Band gap
- BaMg₃SiN₄: 4.0 eV
- MgDy₂S₄: 2.38 eV